Laboratory data

GaAs (298 K) | experimental | elastic constant C44 60 GPa
Ag0.9267Mg0.0733 | experimental | elastic constant C44 45.24 GPa
Au (298 K) | experimental | elastic constant C44 42.4 GPa
NaCl (Fm-3m, rock-salt, 293 K) | experimental | elastic constant C44 12.6 GPa
MgO (adiabatic, 298 K) | experimental | elastic constant C44 148 GPa
Th (Fm-3m, fcc, 300 K) | experimental | elastic constant C44 47.8 GPa
CaF2 (4 K) | experimental | elastic constant C44 35.93 GPa
Mg0.85Fe0.15SiO3 (orthopyroxene, orthopyroxene, 85% enstatite) | experimental | elastic constant C44 83.1 GPa